Laboratory data

SiO2 (amorphous) was studied experimentally, and its Knoop hardness equals 615 kgf/mm².
B (HK 0.1, approximate) was studied experimentally, and its Knoop hardness equals 2600 kgf/mm².
As measured, ZrO2 is found to have a Knoop hardness of 1160 kgf/mm².
As measured, InP (F-43m, zincblende) is found to have a Knoop hardness of 460 kgf/mm².
SiO2 (quartz, 298 K) was studied experimentally, and its Knoop hardness equals 820 kgf/mm².
As measured, CdSe (hexagonal, point group 6mm, 20 g load) is found to have a Knoop hardness of 71 kgf/mm².
As measured, Al2O3 (ceramic, 0.1 kgf load, >99% Al2O3) is found to have a Knoop hardness of 1930 kgf/mm².
As measured, ZnTe (F-43m, zincblende, 300 K) is found to have a Knoop hardness of 130 kgf/mm².
As measured, SiC (P63mc, (1120) face, 6H, 100 g load, indenter perpendicular to c-axis) is found to have a Knoop hardness of 2717 kgf/mm².
As measured, CaCO3 (R-3c, calcite, 0.1 kgf load) is found to have a Knoop hardness of 131 kgf/mm².
As measured, Al2O3 (film, gamma, crystal hardness, flame-sprayed coating with 8% porosity) is found to have a Knoop hardness of 2000 kgf/mm².
As measured, Ni is found to have a Knoop hardness of 126 kgf/mm².